Laboratory data

Cd (specific gravity of solid metal) was studied experimentally, and its density equals 8.65 g/cm³.

CaMg(CO3)2 (dolomite, specific gravity) was studied experimentally, and its density equals 2.8 g/cm³.

As measured, SrGeOSe2 (orthorhombic) is found to have a density of 4.6 g/cm³.

As measured, N2O5 (solid, 288 K) is found to have a density of 2.05 g/cm³.

As measured, Ca3Al2(SiO4)3 (Ia-3d, garnet (grossularite), natural mineral, specific gravity) is found to have a density of 3.53 g/cm³.

Li3As (P63/mmc, hexagonal, calculated from crystal structure) was studied experimentally, and its density equals 2.42 g/cm³.

As measured, CaO2(H2O)8 (298 K) is found to have a density of 1.7 g/cm³.

LiAlO2 was studied experimentally, and its density equals 2.615 g/cm³.

As measured, CaCe2(CO3)3F2 (parisite, natural mineral, mixed rare earths) is found to have a density of 4.32 g/cm³.

As measured, Co2S3 (cubic crystals) is found to have a density of 4.8 g/cm³.

Er was studied experimentally, and its density equals 9.058 g/cm³.

UZr2 was studied experimentally, and its density equals 10.3 g/cm³.

As measured, SrFe12O19 (M-type) is found to have a density of 5.101 g/cm³.

As measured, La2Ni7 (P63/mmc, powder, Ce2Ni7 type, X-ray density) is found to have a density of 8.36 g/cm³.

As measured, FeS2 (Pnnm, marcasite, at STP) is found to have a density of 4.881 g/cm³.

As measured, SnS (Pnma, B29) is found to have a density of 5.2 g/cm³.